Reported measurements

- LiTaO3 (acoustic velocity for backward Brillouin scattering): longitudinal speed of sound (experimental) 6.2 km/s